- La (initial density of shock samples): density (measured) 6.15 g/cm³
- Ag16Sb2S11 (polybasite, specific gravity of mineral): density (measured) 6.1 g/cm³
- Al2O3 (R-3c, corundum): density (measured) 4.016 g/cm³
- Ar (fcc, at triple point): density (measured) 1.623 g/cm³